Task: give the experimental result for SnS (5e+18 carriers per cm³, p-type, approximate, along c, 300 K).
Answer: hole mobility 15 cm²/(V s)

Task: give the experimental result for Al0.48In0.52As.
Answer: hole mobility 100 cm²/(V s)

Q: What hole mobility has been measured for Si (Fd-3m, diamond, high purity, Hall, 300 K)?
A: 345 cm²/(V s).

Q: What hole mobility has been measured for Co0.3NbS2 (3.8e+21 carriers per cm³, Hall)?
A: 5.1 cm²/(V s).

Q: What hole mobility has been measured for Si (film, 2 um (111) film on (10-14) sapphire, annealed)?
A: 260 cm²/(V s).

Q: What hole mobility has been measured for C (2.2e+18 carriers per cm³, graphite, majority carriers, natural single crystal, in the basal plane, 77 K)?
A: 73300 cm²/(V s).

Q: What hole mobility has been measured for Cu2O (film, 2.8e+16 carriers per cm³, cuprite, p-type, 90 nm thick film, Hall, 298 K)?
A: 7 cm²/(V s).

Q: What hole mobility has been measured for SnTe (300 K)?
A: 840 cm²/(V s).

Task: give the experimental result for Si (high-purity, lattice mobility, drift, 300 K).
Answer: hole mobility 470 cm²/(V s)

Q: What hole mobility has been measured for GaSb (2e+16 carriers per cm³, p-type, 77 K)?
A: 2500 cm²/(V s).

Task: give the experimental result for GaSb (4.1e+16 carriers per cm³, undoped, p-type, Hall, 77 K).
Answer: hole mobility 1575 cm²/(V s)

Q: What hole mobility has been measured for SnTe (Fm-3m, rock-salt, 300 K)?
A: 840 cm²/(V s).